According to lab measurements, Bi2Mo3O12 (α, shortest Mo-O at Mo3 site, for Mo-O) has a bond length of 1.7 Å.
In the laboratory, CuI (for Cu-I) shows a bond length of 2.6 Å.
In the laboratory, BaHCr2PO10(H2O) (Cr(1), non-bridging O, for Cr-O) shows a bond length of 1.6 Å.
According to lab measurements, KHF2 (F-H-F distance within HF2- ion, for F-F) has a bond length of 2.3 Å.
According to lab measurements, Tc8Br13(H2O)2 (P21/c, shortest Tc-Tc, multiple bond, for Tc-Tc) has a bond length of 2.1 Å.
According to lab measurements, Al(IO3)2NO3(H2O)6 (P321, for I-O) has a bond length of 1.8 Å.
In the laboratory, CaF2 (Fm-3m, CaF2 structure, for Ca-F) shows a bond length of 2.4 Å.
According to lab measurements, (NH4)2SnCl6 (cubic, for Sn-Cl) has a bond length of 2.4 Å.
In the laboratory, VF3 (R-3c, for V-F) shows a bond length of 1.9 Å.
According to lab measurements, BaTiO3 (tetragonal perovskite, shortest, one of six bonds, for Ti-O, 298 K) has a bond length of 1.9 Å.
According to lab measurements, MgSO4(H2O)5 (shortest metal-oxygen distance in octahedron, for Mg-O) has a bond length of 2 Å.
According to lab measurements, SbF5 (terminal F, average, for Sb-F) has a bond length of 1.8 Å.
In the laboratory, FeS2 (marcasite, shortest metal-metal distance, across shared octahedral edge, for Fe-Fe, along c) shows a bond length of 3.4 Å.
In the laboratory, SbF3 (for Sb-F) shows a bond length of 1.9 Å.
In the laboratory, Fe3(SO4)4(H2O)14 (P-1, roemerite, S(2)-O(8), for S-O) shows a bond length of 1.5 Å.
According to lab measurements, Ni (Fm-3m, fcc, for Ni-Ni, 293 K) has a bond length of 2.5 Å.
According to lab measurements, Th(NO3)4(H2O)5 (water H2O(3), first H, for O-H) has a bond length of 0.95 Å.
In the laboratory, Os (A3, for Os-Os, 299 K) shows a bond length of 2.7 Å.
In the laboratory, K6LiFe23S26Cl (Pm-3m, djerfisherite, shorter of two K-S sets, for K-S) shows a bond length of 3.3 Å.
In the laboratory, SrTb2O4 (Pnma, CaFe2O4 type, Tb(I) site, shortest bond, for Tb-O) shows a bond length of 2.3 Å.
In the laboratory, CoZrF6 (R-3, powder, LiSbF6 type, for Zr-F, 50 K) shows a bond length of 2 Å.
According to lab measurements, NbS2 (2s, for Nb-S) has a bond length of 2.5 Å.
In the laboratory, Ca(OH)2 (portlandite, for Ca-O) shows a bond length of 2.4 Å.
In the laboratory, (H3O)2SO4 (C2/c, S(2)-O(5), for S-O, 83 K) shows a bond length of 1.5 Å.
In the laboratory, Al2SiO5 (andalusite, octahedral Al site, two intermediate bonds, for Al-O) shows a bond length of 1.9 Å.
In the laboratory, Ni3S2 (α (low temperature, hR5), for Ni-S) shows a bond length of 2.3 Å.
According to lab measurements, NbOPO4 (one short bond of distorted octahedron, for Nb-O) has a bond length of 1.8 Å.
According to lab measurements, Li7Ge2 (Cmmm, for Ge-Ge) has a bond length of 2.6 Å.
According to lab measurements, KIrBr5NO(H2O) (Pnma, for Ir-N) has a bond length of 1.7 Å.
In the laboratory, PuGa3 (hexagonal, for Pu-Ga) shows a bond length of 2.9 Å.